[experimental] Sr2NdSbO6 (tetragonal, at 1 MHz): static permittivity = 11